According to lab measurements, Mg1.1Fe1.8Sn0.1O4 (Fd-3m, spinel) has a unit cell of a = 8.413 Å.
In the laboratory, USn3 (Pm-3m, L1_2 (AuCu3 type)) shows a unit cell of a = 4.609 Å.
According to lab measurements, LiTbS2 (Fm-3m, NaCl type, cations statistically distributed) has a unit cell of a = 5.505 Å.
According to lab measurements, Ag7PbP3S12 (hexagonal, 485 K) has a unit cell of a = 10.721 Å, c = 10.083 Å.
In the laboratory, TiO (NaCl type, defect or distorted structure) shows a unit cell of a = 4.177 Å.
According to lab measurements, Mg2Al4Si5O18 (cordierite, synthetic) has a unit cell of a = 17.062 Å, b = 9.721 Å, c = 9.339 Å.
In the laboratory, SnSe (α, 300 K) shows a unit cell of b = 4.19 Å, c = 4.44 Å.
According to lab measurements, Ba(Cd0.5Re0.5)O3 (perovskite, (NH4)3FeF6 type) has a unit cell of a = 8.322 Å.
In the laboratory, CsMnF4(H2O)2 (described in C2, 298 K) shows a unit cell of a = 11.891 Å, b = 6.589 Å, c = 10.558 Å.
According to lab measurements, TlNO3 (Pm-3m, B2, high-temperature modification) has a unit cell of a = 4.31 Å.
In the laboratory, YBa2Cu3O6.93 (oxygen deficiency approximately 0.07) shows a unit cell of c = 11.69 Å.
According to lab measurements, CaSe (cF8) has a unit cell of a = 5.92 Å.
In the laboratory, K2Sn(OH)6 (R-3, Na2Sn(OH)6 type) shows a unit cell of a = 6.537 Å.
In the laboratory, NbC0.99 (Fm-3m, NaCl type) shows a unit cell of a = 4.471 Å.
According to lab measurements, Ba(Y0.67W0.33)O3 ((NH4)3FeF6 type) has a unit cell of a = 8.374 Å.
In the laboratory, Zn2In2S5 (hexagonal, polytype IV) shows a unit cell of c = 61.7 Å.